| formula | static permittivity, measured |
|---|---|
| Ba2NaNb5O15 (clamped, 10 kHz, along a, 296 K) | 222 |
| Mg5Ta4O15 (ceramic, at microwave frequency) | 11 |
| LiNbO3 (film, at 1 MHz, <0001> textured polycrystalline film, 0.37 um thick, sputtered in Ar, 293 K) | 28 |
| CdSe (P63mc, wurtzite, constant stress, along c) | 10.6 |
| Ba3ZnTa2O9 (ceramic, perovskite, at 11 GHz) | 31 |
| ZnTe (F-43m, zinc-blende, 80 K) | 10.1 |
| SiO2 (α-quartz, along a) | 4.52 |
| KAlSi2O6 (leucite, radio frequency) | 7.13 |
| Ba0.6Sr0.4TiO3 (film, at 100 kHz, doped with 5 mol% Mg, 0.26 um thick, 298 K) | 386 |
| KF (powder, at 63 MHz, powder value converted to compact solid, 291 K) | 5.91 |
| Ga2O3 (film, β, at 1 MHz, 30 nm MOCVD film, annealed at 900 °C) | 10.9 |
| CdS (along c, 300 K) | 9.25 |